Reported measurements

Experiments find that Sb (rhombohedral, self-diffusion, for Sb, along c) has a diffusion prefactor D0 of 56 cm²/s. Experiment gives Ta (for C, 463 to 2953 K) a diffusion prefactor D0 of 0.0067 cm²/s. Experiments find that Pr (polycrystal, β, for Ho) has a diffusion prefactor D0 of 0.0095 cm²/s. Experiment gives Cu0.997Sb0.003 (polycrystal, for Cu, 1005 to 1145 K) a diffusion prefactor D0 of 0.4 cm²/s.